Measured properties

[experimental] RbI (low-temperature limit, calorimetric): Debye temperature = 103 K
[experimental] Ba8Al16Ge30 (clathrate, Czochralski-grown, diffraction): Debye temperature = 291 K
[experimental] TiO2 (low-temperature limit, near 0 K, calorimetric): Debye temperature = 760 K
[experimental] I (chosen to fit specific heat at 100-300 K, calorimetric, 100 to 300 K): Debye temperature = 106 K